Reported measurements

formula, source, bulk modulus [GPa]
"Rb (Im-3m, bcc, extrapolated to 4.2 K from 78-170 K data, 4.2 K)", measured, 3.1
Ni (140 K), measured, 186.2